Values from experiment

- Mg1.8Fe0.2SiO4 (olivine, 600 K): density (experimental) 3.322 g/cm³
- TlFe2S3 (picotpaulite): density (experimental) 5.23 g/cm³
- KFe2S3 (Cmcm, rasvumite): density (experimental) 3.1 g/cm³
- S (β, monoclinic): density (experimental) 1.958 g/cm³
- SiO2 (amorphous, silica glass, 1273 K): density (experimental) 2.197 g/cm³
- FeAl2O4 (hercynite): density (experimental) 4.32 g/cm³
- Cu2HgSnS4 (tetragonal, experimental density): density (experimental) 5.56 g/cm³
- MgAl2(PO4)2(OH)2 (lazulite, Mg end member): density (experimental) 3.08 g/cm³
- Y2O2S: density (experimental) 4.86 g/cm³
- BeO (hexagonal, 298 K): density (experimental) 3.01 g/cm³
- PaO2 (Fm-3m, fluorite): density (experimental) 10.45 g/cm³
- Ni (fibre or wire): density (experimental) 8.9 g/cm³